What is the band gap of TlCl? It is about 3.2 eV. E_g(Tl₂S) = 1.2 eV.